Q: What formation enthalpy has been measured for SiO2 (α tridymite, 298 K)?
A: -217.27 kcal/mol.